formula, source, thermal conductivity [W/(m K)]
"Al2O3 (corundum, 1473 K)", measured, 5.276
LiB3O5 (orthorhombic), measured, 3.5
"Al6Si2O13 (mullite, 1673 K)", measured, 3.48
GaAs (293 K), measured, 42
BeO (manufacturer's data), measured, 250
"Bi2Te2.925Se0.075 (n-type, in the basal plane, 298 K)", measured, 1.65
"CaSO4 (anhydrite, 293 K)", measured, 5.4
VC (273 K), measured, 39.4
"SrZr0.8Gd0.2O2.9 (perovskite, 773 K)", measured, 1.8
"Cr2AlC (lattice part, Wiedemann-Franz electronic part subtracted, 298 K)", measured, 14
"Ga2Se3 (α, 300 K)", measured, 0.51
"MgO (Fm-3m, rock salt, 293 K)", measured, 52
"SiO2 (quartz, along a, 311 K)", measured, 5.86
"Al2O3 (ceramic, 99.9% Al2O3, translucent, 278 K)", measured, 43.2
MnSi1.73 (thermoelectric material), measured, 8
"BeO (ceramic, 99.25% BeO, about 95% dense, 323 K)", measured, 297